Experimental results

compound	heat capacity (measured) [J/(mol K)]
NpC0.91 (298 K)	50
Zn (commercial rolled, 293 K)	26
Re (293 K)	25
Mo2N (Pm-3m, Fe4N type)	60
KCl (293 K)	51
Fe3Si (293 K)	98
Ca2Al4Si8O24(H2O)7 (leonhardite, 296.42 K)	950
BaSO4 (298 K)	102
As2O3 (P21/c, claudetite, 298 K)	97
Zn (ordinary temperatures)	26
Ni (273 K)	25
CaCl2	74